- Ir: heat capacity (experimental) 26.21 J/(mol K)
- PbWO4 (298 K): heat capacity (experimental) 119.64 J/(mol K)
- V (bcc): heat capacity (experimental) 25.7 J/(mol K)
- VO (298 K): heat capacity (experimental) 45.4 J/(mol K)
- KClO3 (273 K): heat capacity (experimental) 98 J/(mol K)
- Al6Si2O13 (mullite, 298 K): heat capacity (experimental) 321 J/(mol K)
- Li2SO4(H2O): heat capacity (experimental) 151 J/(mol K)
- Pb (typical value, moderate temperatures): heat capacity (experimental) 26 J/(mol K)